Values from experiment

Al6Si2O13 (ceramic, mullite, extrapolated to zero porosity, 298 K) by measurement -> Young's modulus 223 GPa
Al2O3 (polycrystal, FP alumina fibre) by measurement -> Young's modulus 380 GPa